Fe3Ge (P63/mmc, hexagonal D0_19 (ε), relative to 57Fe in stainless steel, for Fe, 298 K) by measurement -> isomer shift 0.3 mm/s
GdFe2 (Fd-3m, powder, cubic Laves MgCu2 type, relative to alpha-Fe at room temperature, average over Fe sites, for Fe, 295 K) by measurement -> isomer shift -0.08 mm/s